{"formula": "TmMn2 (P63/mmc, hexagonal Laves C14, for Tm)", "source": "experimental", "effective paramagnetic moment [μB]": 7.6}
{"formula": "NpC (NaCl type, for Np)", "source": "experimental", "effective paramagnetic moment [μB]": 3.4}
{"formula": "(NH4)Fe(SO4)2(H2O)12 (high spin, for Fe)", "source": "experimental", "effective paramagnetic moment [μB]": 5.9}
{"formula": "FeNb3S6 (P6322, for Fe)", "source": "experimental", "effective paramagnetic moment [μB]": 4.9}